Al2BeO4 (chrysoberyl, mean over octahedral Al1 site, for Al-O) | experimental | bond length 1.89 Å
Al2SiO5 (P-1, kyanite, mean over SiO4 tetrahedron, Si1 site, for Si-O) | experimental | bond length 1.636 Å
NaBSi3O8 (reedmergnerite, mean over T1O tetrahedron, for B-O) | experimental | bond length 1.465 Å
Mn2P2O7(H2O)2 (P21/c, mean over first distinct MnO6 octahedron, for Mn-O) | experimental | bond length 2.191 Å
NaCl (Fm-3m, NaCl type, for Na-Cl) | experimental | bond length 2.815 Å
VOSO4(H2O)5 (short bond to oxido ligand, for V-O) | experimental | bond length 1.59 Å
Tl2GeTe5 (P4/mbm, tetragonal, Tl(1) site, nearest 4 neighbours, for Tl-Te) | experimental | bond length 3.53 Å
Al2MgO4 (Fd-3m, spinel, for Al-O) | experimental | bond length 1.93 Å
Ga2O3 (C2/m, β, average, tetrahedral Ga(1) site, for Ga-O) | experimental | bond length 1.83 Å
MgAl3BSiO9 (Pnma, grandidierite, mean over Al1 site AlO6 octahedron, for Al-O, 873 K) | experimental | bond length 1.9076 Å
CrSe (P63/mmc, NiAs type, for Cr-Se) | experimental | bond length 2.6 Å
Ba1.14Mo8O16 (triclinic, Mo(1)-O(1), regular clusters, for Mo-O) | experimental | bond length 2.079 Å
NH4ClO3 (solid, for Cl-O) | experimental | bond length 1.45 Å
(SCl3)(Ti2Cl9) (rhombohedral, bridging Cl, for Ti-Cl) | experimental | bond length 2.5 Å
RbMnCl3(H2O)2 (Pcca, α, Cl(I) site, for Mn-Cl) | experimental | bond length 2.549 Å
MgB2 (P6/mmm, AlB2 type, for B-B) | experimental | bond length 1.782 Å
Ba2PbO4 (tetragonal, shorter of two Pb-O distances, for Pb-O) | experimental | bond length 2.07 Å
NH4IO3 (one of three inequivalent bonds, for I-O) | experimental | bond length 1.81 Å
KAlO2 (Fd-3m, for Al-O) | experimental | bond length 1.66 Å
H2O (ice VII, hydrogen-bonded O-H...O distance, at atmospheric pressure, for O-O, 77 K) | experimental | bond length 2.95 Å
GaPt3 (P4/mbm, powder, GaPt3 type, low-temperature, for Pt-Ga) | experimental | bond length 2.51 Å
Sn (β, tetragonal, for Sn-Sn) | experimental | bond length 3.02 Å
Ca4Si6O15(OH)2(H2O)5 (anomalous 11 A tobermorite, MDO2 polytype, average over silicate tetrahedra, refined structure, for Si-O) | experimental | bond length 1.621 Å
BaPt(CN)4Br2(H2O)4.5 (P4/mnc, for Pt-Br) | experimental | bond length 2.482 Å